Measurements on BaTiO3 (along c, 296 K) yield a spontaneous polarisation of 26 μC/cm².
Measurements on BaTiO3 (perovskite, saturation value) yield a spontaneous polarisation of 26 μC/cm².
By experiment, one obtains for BiFeO3 (film, saturated polarisation, epitaxial on SrRuO3/SrTiO3 (001), along [001], 298 K) a spontaneous polarisation of 55 μC/cm².
By experiment, one obtains for KH2PO4 (along [001]) a spontaneous polarisation of 5 μC/cm².